La2O3 (powder, cubic) | lab-measured | unit cell a = 11.414 Å
Rb2CuCl4(H2O)2 (tetragonal) | lab-measured | unit cell c = 8 Å
Ag8SiSe6 (P4232, γ, 423 K) | lab-measured | unit cell a = 10.97 Å
Ce (hexagonal, ABAC stacking, phase stable from -150 to -10 C) | lab-measured | unit cell a = 3.68 Å, c = 11.92 Å